Experimental results

## (Y0.3Gd0.67Eu0.03)2O3 (ceramic, theoretical (fully dense) density)
Experimental results
density: 6.87 g/cm³

## Cu(NH3)6I2 (Fm-3m, cubic)
Experimental results
density: 2.14 g/cm³

## Al2O3 (ceramic, high purity)
Experimental results
density: 3.93 g/cm³

## PbTe (cubic, specific gravity)
Experimental results
density: 8.16 g/cm³